- ZnSe (cubic (-43m)): static permittivity (measured) 9.1
- KH2PO4 (tetragonal, along c, 298 K): static permittivity (measured) 20.8
- YbTiTaO6 (ceramic, euxenite, at microwave frequency): static permittivity (measured) 19.3
- LaAlO3 (rhombohedral perovskite, at 10 kHz, 90 K): static permittivity (measured) 23
- LiTaO3 (rhombohedral, 3m, clamped, along c): static permittivity (measured) 43
- Sr3MgTa2O9 (ceramic, perovskite, microwave frequency): static permittivity (measured) 22
- ZrO2 (film, tetragonal): static permittivity (measured) 22
- InP (77 K): static permittivity (measured) 12.2
- TiO2 (P42/mnm, rutile, at 400 MHz, along c): static permittivity (measured) 173
- Bi6Zn2Nb4O21 (C2/c, β, monoclinic zirconolite, at 1 MHz, approximate): static permittivity (measured) 80
- Li0.774Zr0.057NbO3 (ceramic, microwave frequency): static permittivity (measured) 30.9
- LiF: static permittivity (measured) 9.1
- CuSO4(H2O)5: static permittivity (measured) 6.6
- La2O3 (film, grown by PVD): static permittivity (measured) 27
- Al2O3 (ceramic, at 1 MHz, 99.5% alumina): static permittivity (measured) 9.7
- Li2SO4(H2O) (eps22 component, along b): static permittivity (measured) 10.3